Values from experiment

| composition | shear modulus [GPa], measured |
|---|---|
| CaMoO4 (I41/a, powellite, isotropic average, 298 K) | 39.9 |